Measured properties

| compound | refractive index, measured |
|---|---|
| ZrO2 (at 589 nm, baddeleyite, monoclinic, least principal value) | 2.1 |
| HfO2 (film, near-infrared) | 1.9 |
| FeCl2 (R-3m, at 589 nm, lawrencite, in the basal plane) | 1.6 |
| B(OH)3 (at 589 nm, sassolite, middle principal value) | 1.5 |
| NaCl (approximate, visible light) | 1.5 |
| Si (at 630 nm) | 3.9 |
| Cr (at 436 nm) | 1.8 |
| K2Zn(SO4)2(H2O)6 (at 718 nm, middle principal value) | 1.5 |
| AlP | 3 |
| NaSi2O3(OH)3(H2O) (at 589 nm, makatite, orthorhombic) | 1.5 |
| KGd(WO4)2 (at 1060 nm, from Sellmeier fit, greatest principal value) | 2 |
| BaB2O4 (at 702 nm, along c) | 1.5 |
| BN (at 4000 nm, cubic, 298 K) | 2 |
| InSb | 3.9 |
| KAl3Si3O10(OH)2 (at 631.6 nm, muscovite, fast ray, thin mica sheet, in the basal plane) | 1.6 |
| SiC (at 589.3 nm) | 2.7 |
| (CaSO4)2(H2O) (at 589 nm, bassanite, along c) | 1.6 |
| ZnS (at 589 nm, β, cubic) | 2.4 |
| NH4Al2(PO4)2(OH)(H2O)2.5 (at 589 nm, greatest principal value) | 1.6 |
| NaAlSi3O8 (at 589 nm, plagioclase, natural albite, middle principal value) | 1.5 |
| TlCl (n_infinity, electronic long-wavelength limit) | 2.1 |
| NaOH (at 589 nm, orthorhombic, least principal value) | 1.5 |
| FeCO3 (R-3c, at 589 nm, siderite, greatest principal value) | 1.9 |
| BaAl2Si2O8 (at 589 nm, celsian (monoclinic, ordered), least principal value) | 1.6 |
| SnO2 (film, at 375 nm) | 1.9 |
| BaSO4 (at 589 nm, baryte, least principal value) | 1.6 |
| Na3CeSi6O15(H2O)6 (at 589 nm, sazhinite, single value) | 1.5 |
| Al6Si2O13 (mullite, average refractive index) | 1.6 |
| As2Se3 (amorphous, at 5000 nm) | 2.8 |
| Fe7Si8O22(OH)2 (at 589 nm, grunerite, monoclinic, middle principal value) | 1.7 |
| Si (Fd-3m, at 1000 nm, diamond, 300 K) | 3.6 |
| Ba2NaNb5O15 (at 532 nm, least principal value, 293 K) | 2.2 |